Values from experiment

formula & method & saturation magnetisation [T] \\
\hline
Co0.933Zr0.067 (amorphous, film, sputtered, 10 wt% Zr) & experiment & 1.4 \\